CuNbO3 (monoclinic)
Band-gap energy: 2.0 eV

FeNb4Se8
Band-gap energy: 0 eV